Pt ((111) face, molecular, initial, stronger of two states listed, for O2) | experimental | heat of adsorption 37 kJ/mol
Fe (polycrystal, zero coverage limit, for N2, 298 K) | experimental | heat of adsorption 168 kJ/mol
Fe (approximate, for CO) | experimental | heat of adsorption 180 kJ/mol
W (for H2) | experimental | heat of adsorption 193 kJ/mol
Ni ((111) face, dissociative, zero-coverage limit, per O2 molecule, for O2) | experimental | heat of adsorption 420 kJ/mol
Ni ((100) face, initial heat, given as desorption activation energy, for O2) | experimental | heat of adsorption 520 kJ/mol
TiO2 (P42/mnm, powder, rutile, differential energy at coverage 0.1, outgassed at 400 °C, for N2, 77 K) | experimental | heat of adsorption 24.9 kJ/mol
Ag ((111) face, dissociative adsorption, Ag supported on alpha-Al2O3, desorption minus adsorption activation energy, for O2) | experimental | heat of adsorption 123 kJ/mol
Ir ((511) face, fcc, initial (maximum) heat, for Xe, 115 K) | experimental | heat of adsorption 30.2 kJ/mol
Au (metal-H bond energy, relative to free H atom, for H, 298 K) | experimental | heat of adsorption 240 kJ/mol
Cr (polycrystal, low coverage, for O2, 298 K) | experimental | heat of adsorption 730 kJ/mol
Mn (polycrystal, low coverage, for O2, 298 K) | experimental | heat of adsorption 630 kJ/mol
Fe (initial heat of chemisorption, for CO) | experimental | heat of adsorption 133.8 kJ/mol
Au (for Cn) | experimental | heat of adsorption 52 kJ/mol
Cr (initial heat of chemisorption, for C2H4) | experimental | heat of adsorption 426.5 kJ/mol
Pt (metal-H bond energy, relative to free H atom, for H, 298 K) | experimental | heat of adsorption 251 kJ/mol
Fe (for Ar) | experimental | heat of adsorption 13.4 kJ/mol
Fe ((100) face, molecular chemisorbed N2, for N2) | experimental | heat of adsorption 31 kJ/mol
Fe (film, initial heat, polycrystalline evaporated film, for CO) | experimental | heat of adsorption 192 kJ/mol
Ru ((0001) face, initial heat, low coverage, for H2) | experimental | heat of adsorption 120 kJ/mol
Au (for C2H4) | experimental | heat of adsorption 87.9 kJ/mol
SiO2 (powder, silicalite-1 (MFI), for CH4, 300 K) | experimental | heat of adsorption 20.9 kJ/mol
Ir (fcc, initial (maximum) heat, region (531)-(731), for Xe, 115 K) | experimental | heat of adsorption 30.2 kJ/mol
USb3O10 (powder, but-1-ene, for C4H8) | experimental | heat of adsorption 66.4 kJ/mol